Laboratory data

## TiCl4 (freezing point)
Experimental results
melting point: -22 °C

## K2BPO5
Experimental results
melting point: 885 °C

## SrAl4O7
Experimental results
melting point: 1770 °C

## Mg2Pb (Fm-3m, CaF2 type)
Experimental results
melting point: 550 °C

## Rn
Experimental results
melting point: -71 °C

## ReO2F2
Experimental results
melting point: 156 °C

## Y3Si5 (β, incongruent)
Experimental results
melting point: 1640 °C

## Rn
Experimental results
melting point: -72 °C

## SrPdCl4 (congruent)
Experimental results
melting point: 585 °C

## La2Ge3Se9 (incongruent)
Experimental results
melting point: 760 °C

## Y2O3
Experimental results
melting point: 2450 °C

## BaTi4O9 (incongruent)
Experimental results
melting point: 1450 °C

## RbAlI4 (incongruent)
Experimental results
melting point: 190 °C

## KNbO3
Experimental results
melting point: 1040 °C

## Ca4(Al6O12)(SO4) (approximate)
Experimental results
melting point: 1600 °C

## Ca3ZnAl4O10
Experimental results
melting point: 1350 °C

## Pb2P2O7
Experimental results
melting point: 824 °C

## MgAl2O4 (cubic)
Experimental results
melting point: 2100 °C

## Si (diamond type)
Experimental results
melting point: 1410 °C

## Na
Experimental results
melting point: 98 °C

## MnCl2 (scacchite)
Experimental results
melting point: 650 °C

## Na2HAsO4(H2O)12
Experimental results
melting point: 28 °C

## TiAl (incongruent)
Experimental results
melting point: 1460 °C

## B2O3 (Cmc21, B2O3-II, orthorhombic, metastable high-pressure phase at ambient pressure)
Experimental results
melting point: 525 °C